{"formula": "LiNbO3 (approximate, along c)", "source": "measured", "refractive index": 2.16}
{"formula": "CdS (at 225.4 nm, uniaxial (hexagonal) crystal, in the basal plane)", "source": "measured", "refractive index": 2.06}
{"formula": "BeAl2O4 (Pnma, at 589 nm, chrysoberyl, natural mineral, varies with Fe content, least principal value)", "source": "measured", "refractive index": 1.746}
{"formula": "Ag3SbS3 (at 671 nm, pyrargyrite, Li line, along c)", "source": "measured", "refractive index": 2.881}
{"formula": "BaSi2O5(H2O)3 (at 589 nm, krauskopfite, middle principal value)", "source": "measured", "refractive index": 1.587}
{"formula": "Re (at 488 nm, in the basal plane)", "source": "measured", "refractive index": 3.96}
{"formula": "Na6(CO3)(SO4)2 (at 589 nm, burkeite, artificial material, middle principal value)", "source": "measured", "refractive index": 1.49}
{"formula": "MnCO3 (R-3c, rhodochrosite, natural mineral, along c)", "source": "measured", "refractive index": 1.6}
{"formula": "KAlSi3O8 (P-1, at 589 nm, low microcline, fully ordered Al-Si, approximate, least principal value)", "source": "measured", "refractive index": 1.518}
{"formula": "NaBF4 (Cmcm, at 589 nm, orthorhombic, least principal value)", "source": "measured", "refractive index": 1.301}
{"formula": "SiO2 (at 589 nm, quartz, before irradiation, least principal value)", "source": "measured", "refractive index": 1.545}
{"formula": "FeSiO3 (at 589 nm, orthoferrosilite, middle principal value)", "source": "measured", "refractive index": 1.771}
{"formula": "KAlSi3O8 (P-1, at 589 nm, microcline, fully ordered, greatest principal value)", "source": "measured", "refractive index": 1.525}
{"formula": "ZrSiO4 (I41/amd, at 589 nm, zircon, in the basal plane)", "source": "measured", "refractive index": 1.931}
{"formula": "K2SO4 (at 656 nm, orthorhombic, greatest principal value)", "source": "measured", "refractive index": 1.4959}
{"formula": "Sr3Si2O7(H2O)3 (at 589 nm, greatest principal value)", "source": "measured", "refractive index": 1.614}
{"formula": "NiCe(NO3)6(H2O)8 (at 589 nm, least principal value)", "source": "measured", "refractive index": 1.579}
{"formula": "K2SO4 (at 589 nm, orthorhombic, least principal value, 298 K)", "source": "measured", "refractive index": 1.4934}
{"formula": "Cu (film, at 650 nm, evaporated)", "source": "measured", "refractive index": 0.142}
{"formula": "NiSO3(H2O)6 (at 589 nm, in the basal plane)", "source": "measured", "refractive index": 1.552}
{"formula": "LiInS2 (at 10000 nm, along b)", "source": "measured", "refractive index": 2.0319}
{"formula": "Cu (film, at 550 nm)", "source": "measured", "refractive index": 0.7}
{"formula": "BaTiSi3O9 (at 589 nm, benitoite, in the basal plane)", "source": "measured", "refractive index": 1.757}
{"formula": "NaSbO3 (R-3, at 589 nm, brizziite, in the basal plane)", "source": "measured", "refractive index": 1.84}
{"formula": "Nd0.05Gd0.95Al3(BO3)4 (at 589.3 nm, along c)", "source": "measured", "refractive index": 1.7012}
{"formula": "SiO2 (at 49603 nm, quartz, in the basal plane, 298 K)", "source": "measured", "refractive index": 2.2072}
{"formula": "CeO2 (film, at 550 nm, dip-coated film)", "source": "measured", "refractive index": 2.11}
{"formula": "LiNbO3 (at 3390 nm, trigonal, in the basal plane)", "source": "measured", "refractive index": 2.136}
{"formula": "Cu2As2O7(H2O)3 (at 589 nm, geminite, least principal value)", "source": "measured", "refractive index": 1.656}
{"formula": "PbClF (P4/nmm, at 589 nm, matlockite, least principal value)", "source": "measured", "refractive index": 2.006}
{"formula": "Mn (at 1937 nm)", "source": "measured", "refractive index": 3.89}
{"formula": "AlAs (at photon energy equal to the band gap)", "source": "measured", "refractive index": 3.17}